When NbO is measured, the superconducting temperature is 1.2 K.